Experimental results

Experiment gives Ca2NaSi3O8(OH) (pectolite, triclinic) a unit cell of b = 7.08 Å, c = 7.05 Å.
Experiments find that Y2Fe17 has a unit cell of a = 8.48 Å, c = 8.26 Å.
Experiments find that La0.4Sr0.6FeO3 (Pm-3m, powder, cubic perovskite) has a unit cell of a = 3.88 Å.
Experiments find that Th (Im-3m, β (bcc)) has a unit cell of a = 4.12 Å.
Experiments find that LaNi10.8Ga2.2 (Fm-3c, NaZn13 type) has a unit cell of a = 11.381 Å.
Experiment gives CoCrFeNi (Fm-3m, fcc) a unit cell of a = 3.575 Å.
Experiment gives LiB(OH)4(H2O)6 (P3) a unit cell of c = 6.174 Å.
Experiments find that NaAgO (I4/mmm) has a unit cell of a = 9.52 Å, c = 4.617 Å.
Experiment gives Ti2Cu3 (tP10) a unit cell of a = 3.13 Å, c = 13.95 Å.
Experiments find that Al4Si4O10(OH)8 (nacrite) has a unit cell of a = 5.15 Å.
Experiments find that Re (298 K) has a unit cell of a = 2.761 Å, c = 4.458 Å.
Experiments find that TbAu2Si2 (I4/mmm, powder, ThCr2Si2 type) has a unit cell of a = 4.23 Å, c = 10.16 Å.
Experiment gives NiS (P63/mmc, powder, β, NiAs type, prepared at 700 °C) a unit cell of a = 3.438 Å, c = 5.348 Å.
Experiment gives CdAl2Te4 (defect chalcopyrite or defect stannite, 298 K) a unit cell of a = 5.99 Å, c = 12.1 Å.
Experiments find that Fe6Ga5 (R3m, low-temperature, Al8Cr5 type) has a unit cell of a = 12.463 Å.
Experiment gives SnSO4 (orthorhombic, setting with b and c interchanged) a unit cell of a = 8.81 Å, b = 7.17 Å, c = 5.35 Å.
Experiment gives ZrMn0.5Ni1.5 (Fd-3m, C15, nominal composition, Zr7Ni10 also present) a unit cell of a = 7.021 Å.
Experiment gives K2PtCl4 (P4/mmm) a unit cell of a = 7.017 Å, c = 4.133 Å.
Experiment gives P (white, β (P4), 158 K) a unit cell of a = 11.45 Å, b = 5.503 Å, c = 11.261 Å.
Experiments find that Al2Si2O5(OH)4 (dickite) has a unit cell of a = 5.15 Å, b = 8.96 Å, c = 14.45 Å.
Experiment gives Be2Cu (Fd-3m, C15 (Cu2Mg type)) a unit cell of a = 5.94 Å.
Experiments find that PrFeAsO0.70 (P4/nmm, polycrystal, nominal oxygen content, actual deficiency likely smaller) has a unit cell of a = 3.977 Å, c = 8.587 Å.
Experiments find that Nd (Im-3m, bcc, 1123 K) has a unit cell of a = 4.12 Å.
Experiment gives BaPb0.75Bi0.25O3 (Pm-3m, cubic perovskite, 718 K) a unit cell of a = 4.311 Å.
Experiment gives Tl0.409Rb0.409Fe1.563Se2 (I4/m, powder, I4/m Fe-vacancy-ordered 245 phase, majority phase in phase-separated crystals, along a, 300 K) a unit cell of a = 8.707 Å.
Experiment gives KrF2 (solid) a unit cell of a = 6.533 Å, c = 5.831 Å.
Experiment gives AlO(OH) (diaspore, orthorhombic) a unit cell of a = 4.401 Å, b = 9.421 Å, c = 2.845 Å.
Experiments find that FeNbO4 (polycrystal, monoclinic, 298 K) has a unit cell of a = 4.65 Å, b = 5.616 Å, c = 4.996 Å.
Experiment gives NaYGeO4 (γ-Ca2SiO4 type, Pbn2_1 setting) a unit cell of b = 11.49 Å, c = 6.49 Å.
Experiments find that Ba0.8Sr0.2TiO3 (Pm-3m, powder, cubic perovskite) has a unit cell of a = 3.97 Å.
Experiment gives Mg2Sn0.1Ti0.9O4 (Fd-3m, spinel) a unit cell of a = 8.467 Å.
Experiment gives Cu2MnGeS4 (orthorhombic) a unit cell of b = 6.527 Å.